Measured properties

By experiment, one obtains for NaSn5Pb13BiTe20 (polycrystal, cubic) a melting point of 889 °C.

Measurements on Ga2Cl4 yield a melting point of 171 °C.

By experiment, one obtains for Mo3Ge (β-W type, incongruent, peritectic) a melting point of 1750 °C.

By experiment, one obtains for Na5Ho9F32 (congruent) a melting point of 1010 °C.

By experiment, one obtains for Al6Si2O13 (ceramic, mullite, hot-pressed, 71.8 wt% alumina, attributed to metastable superheating) a melting point of 1880 °C.

Measurements on GeSeI2 yield a melting point of 170 °C.

Measurements on CaBPO5 (incongruent) yield a melting point of 1025 °C.

Measurements on Mn (99.99% Mn) yield a melting point of 1245 °C.